Reported measurements

According to lab measurements, GaAs (Zn-doped, for S, 1173 to 1373 K) has an activation energy of diffusion of 1.86 eV.
In the laboratory, Fe (Im-3m, ferrite (α), for O) shows an activation energy of diffusion of 0.99955 eV.
According to lab measurements, Si (effective diffusivity of interstitial, kick-out mechanism, highly dislocated Si, for Pt, 1223 to 1473 K) has an activation energy of diffusion of 1.79 eV.
In the laboratory, CuInSe2 (film, chalcopyrite, Cd diffusing in from CdS layer, polycrystalline film, for Cd) shows an activation energy of diffusion of 1.5 eV.
According to lab measurements, V (bcc, self-diffusion, for V) has an activation energy of diffusion of 2.93 eV.
According to lab measurements, Si0.55Ge0.45 (for Si, 1073 to 1378 K) has an activation energy of diffusion of 4.44 eV.
According to lab measurements, Si (intrinsic, neutral-vacancy component, for As) has an activation energy of diffusion of 3.58 eV.
According to lab measurements, UO2 (Fm-3m, fluorite, nominally stoichiometric, for U) has an activation energy of diffusion of 5.6 eV.
According to lab measurements, Si (amorphous, hydrogenated a-Si:H, trap-limited, approximate value, for H) has an activation energy of diffusion of 1.5 eV.
In the laboratory, Sn (I41/amd, white tin (tetragonal), for Sn, in the basal plane) shows an activation energy of diffusion of 1.085 eV.
According to lab measurements, Ge (low dopant concentration, for Al) has an activation energy of diffusion of 3.24 eV.
According to lab measurements, Ni (for Be, 1293 to 1673 K) has an activation energy of diffusion of 2.0034 eV.